The conduction band of HfS2 lies 1.96 eV above its valence band.

HfMo2 is metallic, so its bandgap is 0 eV.